Experimental results

## Pb
Measured results
elastic constant C12: 45 GPa

## NH4Cl (solid, 250 K)
Measured results
elastic constant C12: 7.1 GPa

## Mg2SiO4 (forsterite, adiabatic)
Measured results
elastic constant C12: 66 GPa

## Co (hcp)
Measured results
elastic constant C12: 165 GPa

## Y3Ga5O12
Measured results
elastic constant C12: 116 GPa

## Ge (Fd-3m, diamond, 300 K)
Measured results
elastic constant C12: 44 GPa

## Au (adiabatic, 298 K)
Measured results
elastic constant C12: 164 GPa

## (ZrO2)0.8891(Y2O3)0.1109 (cubic, 293 K)
Measured results
elastic constant C12: 102 GPa

## Fe (low reliability, 80 K)
Measured results
elastic constant C12: 137 GPa

## MgSiO3 (protoenstatite, 298 K)
Measured results
elastic constant C12: 76 GPa

## Mg0.845Fe0.152SiO3 (orthorhombic pyroxene, 298 K)
Measured results
elastic constant C12: 70 GPa

## InAs (cubic)
Measured results
elastic constant C12: 46 GPa